formula	defect level above the valence band (lab-measured) [eV]
Ge (acceptor, for Be)	0.023
Ge (acceptor, deep level, for Cu)	0.33